Laboratory data

| compound | standard entropy [cal/(mol K)], measured |
|---|---|
| AlPO4 (A, 298 K) | 21.7 |
| MnF2 (298 K) | 22.2 |
| CuFe2O4 (298 K) | 35.08 |
| B2O3 (amorphous, 298 K) | 18.739 |